CdBr2 (298 K) | measured | density 5.2 g/cm³